Experimental results

Measurements on OsB2 (298 K) yield a microindentation hardness of 28.4 GPa.